Zn (X-ray density, 298 K) by measurement -> density 7.1 g/cm³
MgCr2O4 by measurement -> density 4.4 g/cm³
B (amorphous, prepared below 800 °C) by measurement -> density 2.3 g/cm³
Se (β, monoclinic, 298 K) by measurement -> density 4.5 g/cm³